{"formula": "SmBr2 (n_eff from susceptibility at 300 K, for Sm, 300 K)", "source": "experimental", "effective paramagnetic moment [μB]": 3.6}
{"formula": "Er5Si4 (orthorhombic, for Er)", "source": "experimental", "effective paramagnetic moment [μB]": 9.9}
{"formula": "Ho2(SO4)3(H2O)8 (for Ho)", "source": "experimental", "effective paramagnetic moment [μB]": 10.4}
{"formula": "OsI3 (amorphous, for Os, 298 K)", "source": "experimental", "effective paramagnetic moment [μB]": 1.8}
{"formula": "Tm2Co3Si5 (for Tm)", "source": "experimental", "effective paramagnetic moment [μB]": 7.66}
{"formula": "CeGa2 (P6/mmm, AlB2 type, fit above about 73 K, for Ce)", "source": "experimental", "effective paramagnetic moment [μB]": 2.76}
{"formula": "GdNiSn (Pnma, TiNiSi type, for Gd)", "source": "experimental", "effective paramagnetic moment [μB]": 8.8}
{"formula": "UBi (for U)", "source": "experimental", "effective paramagnetic moment [μB]": 4.06}